Reported measurements

compound & method & elastic constant C11 [GPa] \\
\hline
MgO & experiment & 297.4 \\
InSb (200 K) & experiment & 66.07 \\
Bi (trigonal, 298 K) & experiment & 62.3 \\
CoO & experiment & 256 \\
Nb0.767Mo0.233 (Im-3m, bcc, 300 K) & experiment & 286 \\
Ag (Fm-3m, A1, adiabatic, 77 K) & experiment & 130.5 \\
Cr (adiabatic, 77 K) & experiment & 391 \\
KF (295 K) & experiment & 64.9 \\
TiO2 (P42/mnm, rutile) & experiment & 280 \\
NH4LiSO4 (II, 305.15 K) & experiment & 41.5 \\
NaF (Fm-3m, villiaumite, 298 K) & experiment & 97.1 \\
CoSi2 (298 K) & experiment & 225 \\
SrSO4 (celestite, 298 K) & experiment & 104 \\
MgO(Al2O3)2.61 (Fd-3m, spinel) & experiment & 299 \\
Pu (δ (fcc), stabilised with small amount of Ga, 298 K) & experiment & 35.3 \\
NaI (adiabatic, extrapolated to 0 K from 180-300 K, 0 K) & experiment & 37.11 \\
In (293 K) & experiment & 44.5 \\
Si (Fd-3m, diamond, 888 K) & experiment & 157.5 \\
Ti (hexagonal, 298 K) & experiment & 162.4 \\
FeS2 (Pa-3, pyrite, 298 K) & experiment & 379.4 \\
CdSe (hexagonal, 298 K) & experiment & 74.1 \\
CuI (F-43m, sphalerite) & experiment & 45.1 \\
Gd (P63/mmc, α, hcp, adiabatic, 298 K) & experiment & 66.7 \\
Zr (P63/mmc, hcp) & experiment & 143 \\
MgAl2O4 (Fd-3m, spinel, 298 K) & experiment & 282 \\
Th (140 K) & experiment & 77.2 \\
Pr (hexagonal, 298 K) & experiment & 49.4 \\
InSb & experiment & 66.08 \\
Na (athermal values, extrapolated to 0 K, 0 K) & experiment & 8.9 \\
PbF2 (cubic) & experiment & 91 \\
W (bcc) & experiment & 533 \\
Pd (293 K) & experiment & 222.13 \\